[experimental] CaCl2 (hydrophilite, 298 K): standard entropy = 27 cal/(mol K)